Measured properties

| composition | activation energy of diffusion [kJ/mol], measured |
|---|---|
| Ni0.93W0.07 (chemical interdiffusion, for W, 1273 to 1589 K) | 305.2 |
| Cu (for Sb, 873 to 1275 K) | 175.8 |
| Ti (β, for H, 793 to 1113 K) | 27.6 |
| Si (Fd-3m, diamond, representative literature value, for Si) | 455 |